Laboratory data

- ZnTe (at 650 nm, 298 K): refractive index (lab-measured) 2.962
- CaCO3 (P63/mmc, at 589 nm, vaterite, in the basal plane): refractive index (lab-measured) 1.55
- Na2H2P2O6(H2O)6 (at 589 nm, greatest principal value): refractive index (lab-measured) 1.5041
- Ge (at 545 nm): refractive index (lab-measured) 5.15